Fe (Armco iron) was studied experimentally, and its melting point equals 1811 K.

As measured, BaSiO3 is found to have a melting point of 1877 K.

LaSi2 (tetragonal) was studied experimentally, and its melting point equals 1794 K.

YCl3 (CrCl3 type) was studied experimentally, and its melting point equals 994 K.

ZrC0.79 (Fm-3m, B1 (NaCl)) was studied experimentally, and its melting point equals 3718 K.

NbCl5 (monoclinic) was studied experimentally, and its melting point equals 478 K.

Pb0.93Sn0.07Se (Fm-3m, NaCl type, liquidus) was studied experimentally, and its melting point equals 1340 K.

RbI (Fm-3m, NaCl structure) was studied experimentally, and its melting point equals 913 K.

As measured, CuCl (hexagonal) is found to have a melting point of 703 K.

As measured, FeBr2 (from high-temperature crystal II) is found to have a melting point of 964 K.

SbCl3 (orthorhombic) was studied experimentally, and its melting point equals 346.55 K.

As measured, FeS (incongruent) is found to have a melting point of 1463 K.

As measured, ScN (Fm-3m, NaCl type) is found to have a melting point of 2923 K.

NH4NO3 (solid) was studied experimentally, and its melting point equals 443 K.

Ni3(PO4)2 was studied experimentally, and its melting point equals 1623 K.

As measured, Tc is found to have a melting point of 2487 K.

As measured, TaC (ccp) is found to have a melting point of 4150 K.

BeO (P63mc, wurtzite) was studied experimentally, and its melting point equals 2800 K.

LiGaO2 (orthorhombic) was studied experimentally, and its melting point equals 1858 K.

MnS (cubic) was studied experimentally, and its melting point equals 1890 K.

CuInS2 (I-42d, tetragonal) was studied experimentally, and its melting point equals 1298 K.

As measured, Co is found to have a melting point of 1770 K.

P (red) was studied experimentally, and its melting point equals 870 K.

As measured, WF6 is found to have a melting point of 276 K.

N2O (solid, approximate value) was studied experimentally, and its melting point equals 182.4 K.

Sm was studied experimentally, and its melting point equals 1350 K.

H2 (solid, at 1 atm) was studied experimentally, and its melting point equals 14.01 K.

As measured, MnTe is found to have a melting point of 1430 K.

As measured, N2 (solid) is found to have a melting point of 63.14 K.

As measured, Al22.667O28N4 (approximate; ALON, typical composition x = 1) is found to have a melting point of 2420 K.

H2O (ice, triple point) was studied experimentally, and its melting point equals 273.16 K.

As measured, V2C (hexagonal) is found to have a melting point of 2438 K.